By experiment, one obtains for HgO (at 671 nm, montroydite, lithium line, middle principal value) a refractive index of 2.5.

Measurements on KH2PO4 (at 1500 nm, in air, in the basal plane) yield a refractive index of 1.48.

Measurements on CsSm(SO4)2(H2O)4 (P21/c, at 435 nm, middle principal value) yield a refractive index of 1.55.

By experiment, one obtains for Ge (film, at 161 nm, evaporated) a refractive index of 0.53.

Measurements on CaAl2Si2O8 (at 589 nm, anorthite, triclinic) yield a refractive index of 1.58.

By experiment, one obtains for GaSb a refractive index of 3.79.

Measurements on Si (at 700 nm) yield a refractive index of 3.89.

By experiment, one obtains for LiNbO3 (at 1550 nm, telecom C-band, along c) a refractive index of 2.14.